Values from experiment

KAlSiO4 (kalsilite) by measurement -> density 2.59 g/cm³
NH4Fe(SO4)2(H2O)12 (298 K) by measurement -> density 1.7 g/cm³
WAl5 (δ, hexagonal MoAl5-type) by measurement -> density 5.71 g/cm³
SrCdSiS4 (orthorhombic, calculated from X-ray cell) by measurement -> density 3.559 g/cm³
Ge (initial density of shock samples) by measurement -> density 5.328 g/cm³
Pd6.2SnTe2 (tetragonal, calculated from X-ray cell) by measurement -> density 10.24 g/cm³
LaC2 (Fm-3m, β, cubic) by measurement -> density 5 g/cm³
Na2CrO4 by measurement -> density 2.7 g/cm³
KAlSi3O8 (monoclinic, 298 K) by measurement -> density 2.56 g/cm³
Mn2.7Y0.3Al2.3Si2.7O12 (Ia-3d, garnet) by measurement -> density 4.22 g/cm³
K2(H2PO4)(H3P2O7) (C2/c, monoclinic) by measurement -> density 2.21 g/cm³
SmRh1.2Sn4.3 (phase I, primitive cubic, 298 K) by measurement -> density 8.7 g/cm³
CrO2 by measurement -> density 4.83 g/cm³
Na2Po (Fm-3m, fluorite type, calculated from lattice parameter) by measurement -> density 4.08 g/cm³
SmBr3 (rhombic) by measurement -> density 5.4 g/cm³
Zr (approximate value) by measurement -> density 6.51 g/cm³
CaSn(OH)6 (burtite, X-ray density) by measurement -> density 3.22 g/cm³
Mn3Al2(SiO4)3 (Ia-3d, spessartite garnet, given as specific gravity) by measurement -> density 4.19 g/cm³
PdO (tetragonal) by measurement -> density 8.31 g/cm³
SiC (F-43m, film, β, CVD coating) by measurement -> density 3.21 g/cm³
CaSiO3 (wollastonite, triclinic, specific gravity of mineral) by measurement -> density 2.9 g/cm³
SrBr2(H2O)6 (288 to 298 K) by measurement -> density 2.36 g/cm³
Cd3Pb3TeP2O14 (polycrystal, trigonal, calculated from X-ray cell) by measurement -> density 6.578 g/cm³
KF(H2O)2 (Pmc21, orthorhombic) by measurement -> density 1.671 g/cm³